When TiN (film, HV 0.05 load, coating) is measured, the Vickers hardness is 2000 kgf/mm².
When Mg24Y5 (second-phase crystals in Mg alloy, 623 K) is measured, the Vickers hardness is 132 kgf/mm².
Researchers measured KB5O8(H2O)4 (5 g load, along b) and found that its Vickers hardness is 82.5 kgf/mm².
Researchers measured CaLa2S4 (ceramic, hot-pressed at 900 C, 99.5% dense) and found that its Vickers hardness is 570 kgf/mm².